Measurements on BaCl2(H2O)2 (P21/c, at 589 nm, monoclinic, middle principal value) yield a refractive index of 1.646.

By experiment, one obtains for SiO2 (amorphous, at 499654 nm, fused silica, at 600 GHz) a refractive index of 1.952.

By experiment, one obtains for SiO2 (amorphous, at 404.7 nm, vitreous silica, type III silica, 73 K) a refractive index of 1.468.

Measurements on CaTiSiO5 (at 671 nm, titanite, least principal value) yield a refractive index of 1.9062.

Measurements on GaAs (typical value) yield a refractive index of 3.4.

Measurements on TiO2 (P42/mnm, rutile, mean index) yield a refractive index of 2.75.

Measurements on MgF2 (at 340 nm, greatest principal value) yield a refractive index of 1.4.

Measurements on MnBe(PO4)(OH) (P21/c, at 589 nm, väyrynenite, least principal value) yield a refractive index of 1.64.

By experiment, one obtains for Gd2(MoO4)3 (at 532.1 nm, greatest principal value) a refractive index of 1.9102.

By experiment, one obtains for Mg2PO4(OH) (at 589 nm, holtedahlite) a refractive index of 1.599.

By experiment, one obtains for Zn (at 668 nm, 298 K) a refractive index of 2.618.

By experiment, one obtains for CaF2 (film, at 9000 nm, e-beam evaporated film) a refractive index of 1.32.

By experiment, one obtains for KCe(SO4)2(H2O) (P21/c, at 488 nm, middle principal value, 298 K) a refractive index of 1.592.

Measurements on Ba6Ti2Nb8O30 (at 435.8 nm, along c, 298 K) yield a refractive index of 2.396.

Measurements on Na3VO4(H2O)10 (at 535 nm, in the basal plane) yield a refractive index of 1.546.

By experiment, one obtains for Al2O3 (sapphire, Ti-doped laser crystal) a refractive index of 1.76.

By experiment, one obtains for In2O3 (film, crystalline sol-gel coating) a refractive index of 1.95.

Measurements on InP (at 632.8 nm) yield a refractive index of 3.47.

By experiment, one obtains for SiC (at 589 nm, along c) a refractive index of 2.691.

By experiment, one obtains for LuY2Al5O12 (at 633 nm) a refractive index of 1.837.

By experiment, one obtains for Ca2Mg11(CO3)9(HCO3)4(OH)4(H2O)6 (at 589 nm, sergeevite, uniaxial) a refractive index of 1.581.

Measurements on CaAl2Si2O8 (at 589 nm, anorthite, natural crystal, 97.6 mol% anorthite, middle principal value) yield a refractive index of 1.584.

By experiment, one obtains for Mg6Si4O10(OH)8 (C2/m, at 589 nm, antigorite, middle principal value) a refractive index of 1.57.

By experiment, one obtains for Al3(OH)3(PO4)2(H2O)5 (Pnma, at 589 nm, wavellite, natural, Trenice, greatest principal value) a refractive index of 1.545.